FeS2 (marcasite) by measurement -> unit cell a = 4.44 Å, b = 5.41 Å, c = 3.38 Å
CdO (Fm-3m, NaCl structure, 298 K) by measurement -> unit cell a = 4.69 Å